Measured properties

- SiO2 (amorphous, average value): linear thermal expansion coefficient (measured) 0.4 10⁻⁶/K
- Ti (commercial purity, 293 to 1073 K): linear thermal expansion coefficient (measured) 10 10⁻⁶/K
- Al2O3 (ceramic, 99% purity): linear thermal expansion coefficient (measured) 7.4 10⁻⁶/K
- GaAs (cubic): linear thermal expansion coefficient (measured) 6 10⁻⁶/K
- FeSiO3 (orthoferrosilite, along a, 297 to 1253 K): linear thermal expansion coefficient (measured) 11 10⁻⁶/K
- Al2TiO5 (along c): linear thermal expansion coefficient (measured) -1.4 10⁻⁶/K
- Al2O3 (ceramic, refractory body, 99% Al2O3, 298 to 1073 K): linear thermal expansion coefficient (measured) 7.9 10⁻⁶/K
- Si3N4 (ceramic, insulating substrate material): linear thermal expansion coefficient (measured) 3 10⁻⁶/K
- ZrO2 (monoclinic, along b, 300 to 1032 K): linear thermal expansion coefficient (measured) 1.1 10⁻⁶/K
- ZnO (P63mc, zincite, in the basal plane, 293 K): linear thermal expansion coefficient (measured) 6 10⁻⁶/K
- Al2SiO5 (P-1, kyanite, principal strain component, triclinic crystal, along principal axis 40 deg from a, 298 to 1073 K): linear thermal expansion coefficient (measured) 8.1 10⁻⁶/K
- Cu (polycrystal, commercially pure, 293 to 573 K): linear thermal expansion coefficient (measured) 18 10⁻⁶/K
- BN (cubic): linear thermal expansion coefficient (measured) 3.5 10⁻⁶/K
- Cu26Nb2Ge6S32 (colusite, 573 K): linear thermal expansion coefficient (measured) 17 10⁻⁶/K
- Cr2O3: linear thermal expansion coefficient (measured) 7.5 10⁻⁶/K
- Sc (P63/mmc, α, hcp, along a): linear thermal expansion coefficient (measured) 9.3 10⁻⁶/K